Values from experiment

By experiment, one obtains for CaO (at 589 nm, made by fusion) a refractive index of 1.837.
Measurements on CdSe (at 1013.9 nm, in the basal plane, 298 K) yield a refractive index of 2.5481.
Measurements on Zn2SiO4 (at 589 nm, willemite, natural crystal, 1.33% impurities, along c) yield a refractive index of 1.719.
By experiment, one obtains for Ba2NaNb5O15 (at 532 nm, orthorhombic, middle principal value, 303 K) a refractive index of 2.37.
Measurements on CaF2 (at 430 nm) yield a refractive index of 1.44.
Measurements on Ca10(PO4)6(CO3)(H2O) (at 589 nm, carbonate-apatite, in the basal plane) yield a refractive index of 1.603.
Measurements on MgSO4(H2O)7 (at 656 nm, least principal value, 293 K) yield a refractive index of 1.4307.
Measurements on Gd3Sc2Ga3O12 (Ia-3d, at 1060 nm, garnet, Cr and Nd co-doped) yield a refractive index of 1.942.
Measurements on K2Na2Al4Si4O16(H2O)5 (C2, at 589 nm, amicite, greatest principal value) yield a refractive index of 1.494.
Measurements on Pb3O4 (P42/mbc, at 671 nm, minium) yield a refractive index of 2.42.
By experiment, one obtains for KTaO3 (paraelectric cubic phase) a refractive index of 2.24.
By experiment, one obtains for In2O3 (film, sputtered) a refractive index of 2.